Values from experiment

Researchers measured LaSi2 and found that its superconducting temperature is 2.5 K.
Researchers measured Al0.8Si0.2 (approximate value and composition, metastable, high-pressure synthesized) and found that its superconducting temperature is 11 K.
Researchers measured Al (film, granular film, 300 A thick) and found that its superconducting temperature is 1.7 K.
Researchers measured TlSr2CaCu2O7 (tetragonal, approximate value) and found that its superconducting temperature is 50 K.
When Cd (P63/mmc, hcp) is measured, the superconducting temperature is 0.56 K.
Researchers measured La (β (fcc)) and found that its superconducting temperature is 6.3 K.
Researchers measured NbN (approximate value) and found that its superconducting temperature is 16 K.
When LaS (Fm-3m, NaCl type) is measured, the superconducting temperature is 0.87 K.
When Tl2Ba2CaCu2O8 (polycrystal, 2212, approximate, another sample; Tc varies with preparation) is measured, the superconducting temperature is 100 K.
When NdRh4B4 (P42/nmc, CeCo4B4 type) is measured, the superconducting temperature is 5.3 K.
Researchers measured YBa2Cu3O7 (film, zero resistance, transition width 1.2 K, on (100) SrTiO3) and found that its superconducting temperature is 89 K.
Researchers measured HgBa2CaCu2O6 (Hg1212, maximum, optimally oxygen-doped, nominal oxygen content) and found that its superconducting temperature is 128 K.
Researchers measured YBa2Cu3O6.96 (orthorhombic, approximate value) and found that its superconducting temperature is 90 K.
When Bi2Sr2CaCu2O8 (film, Bi-2212, annealed 870 C 1 h in air, quenched from 620 C; transition width 7.7 K) is measured, the superconducting temperature is 85 K.
Researchers measured Pd2As (α, hexagonal) and found that its superconducting temperature is 0.66 K.
Researchers measured Rh4Sn13Sr3 (cP40) and found that its superconducting temperature is 4.3 K.
When Ta (polycrystal, annealed wire) is measured, the superconducting temperature is 4.48 K.
When NdMo6S8 (R-3, Chevrel) is measured, the superconducting temperature is 3.5 K.
Researchers measured (Mo0.60Ru0.40)86B14 (amorphous) and found that its superconducting temperature is 6.25 K.
Researchers measured YBa2Cu3O6.43 (film, approximate, oxygen content approximate) and found that its superconducting temperature is 40 K.
Researchers measured YBa2Cu2.82Al0.18O7 (nominal O7, oxygen content not determined) and found that its superconducting temperature is 20 K.
When La0.9Y0.1Co2B2 (polycrystal) is measured, the superconducting temperature is 4.4 K.
Researchers measured H0.12Ta0.88 (cubic, bcc) and found that its superconducting temperature is 2.81 K.
Researchers measured KC8 (stage-1 graphite intercalation compound, approximate value) and found that its superconducting temperature is 0.14 K.
Researchers measured Nb0.55Ti0.45 (Im-3m, β (bcc), approximate, about 30 mass% Ti) and found that its superconducting temperature is 9.8 K.
When Tl2Ba2Ca2Cu3O10 (oxygen content 10-x) is measured, the superconducting temperature is 125 K.
Researchers measured LaRu4As12 (Im-3, filled skutterudite, high-pressure synthesis) and found that its superconducting temperature is 10.3 K.
Researchers measured K3C60 (annealed 15 days, transition width 0.75 K) and found that its superconducting temperature is 19.2 K.
When Si (B-doped) is measured, the superconducting temperature is 0.4 K.
When Nb3Os2 is measured, the superconducting temperature is 1.86 K.
Researchers measured Tl2Ca2Ba2Cu3O10 and found that its superconducting temperature is 128 K.
When Ti0.56Zr0.08Nb0.36 (cast, deformed, annealed 0.5 h at 900 C, deformed again) is measured, the superconducting temperature is 9.8 K.